[measured] Gd2Co7B3 (P6/mmm): magnetic order = ferrimagnetic
[measured] Tb(Co0.8Ni0.2)2B2C: magnetic order = ferromagnetic
[measured] CsMnBr3 (P63/mmc, antiferromagnetic chains along c, three-dimensionally ordered below 8.3 K): magnetic order = antiferromagnetic
[measured] DyRh4B4 (P42/nmc, CeCo4B4 type): magnetic order = ferromagnetic
[measured] Nd2Co12P7 (P-6, Zr2Fe12P7 type, ferromagnetic at 75-135 K, ferrimagnetic-like below 30 K, 2 K): magnetic order = antiferromagnetic
[measured] K0.8Fe1.6Se2 (245 phase, sqrt5 x sqrt5 Fe-vacancy order): magnetic order = antiferromagnetic
[measured] Li0.5Fe2.5O4 (Fd-3m, spinel): magnetic order = ferrimagnetic
[measured] NiO (Fm-3m, NaCl type, fcc type 2): magnetic order = antiferromagnetic
[measured] CsMnF4 (P4/n): magnetic order = ferromagnetic
[measured] Gd2PdSi3: magnetic order = antiferromagnetic
[measured] GdMnO3 (Pnma, orthorhombic perovskite, canted A-type below 22 K, Mn spins): magnetic order = antiferromagnetic
[measured] FeCr2O4 (spinel): magnetic order = ferrimagnetic